{"formula": "MgCl2 (R-3m, chloromagnesite)", "source": "experimental", "melting point [°C]": 714}